Measured properties

composition & method & saturation moment per atom [μB] \\
\hline
Ni (Fm-3m, fcc, from saturation magnetisation at 0 K) & experiment & 0.6 \\
GaV5Se9 (powder, 0 K) & experiment & 0.047 \\
Fe (Im-3m, bcc) & experiment & 2.2 \\
Tb (α, at ~0 K, along b) & experiment & 9.34 \\
Fe3N (P6322, ε) & experiment & 1.5 \\
La0.7Sr0.3MnO3 (4.2 K) & experiment & 0.7 \\
Fe2O3 (γ, spinel with vacant octahedral sites, per Fe8/3O4 formula unit) & experiment & 0.495 \\
NiMnF6 (R-3, LiSbF6 type, 4.2 K) & experiment & 0.569 \\
NiCo2O4 (Fd-3m, spinel, 0 K) & experiment & 0.214 \\
Fe3O4 (ferrite) & experiment & 0.586 \\
Gd2Co17 (4.2 K) & experiment & 0.721 \\
MnCr2S3Se (Fd-3m, spinel, extrapolated to zero field, 1.5 K) & experiment & 0.42 \\
UPt (Cmcm, CrB type, approximate) & experiment & 0.1 \\
Sr2FeMoO6 (low temperature) & experiment & 0.36 \\
Fe0.92Si0.08 (amorphous, film, 20 K) & experiment & 2.02 \\
NiMnSb (Heusler) & experiment & 1.33 \\
Li0.5Fe2.5O4 (Fd-3m, spinel) & experiment & 0.371 \\
FeH (P63/mmc, ε' (double hcp), approximate, x about 1, 0 K) & experiment & 1.1 \\
GdCo2 (Fd-3m, C15 cubic Laves) & experiment & 1.63 \\
NiFeInO4 (slowly cooled from 1400 C) & experiment & 0.357 \\
Ni (fcc, 0 K) & experiment & 0.616 \\
Gd (from saturation magnetization) & experiment & 7.55 \\
Fe (film, bct, 0.4 nm film on MgO(001), Au capped, 40 K) & experiment & 2.2 \\
Fe (α (bcc)) & experiment & 2.22 \\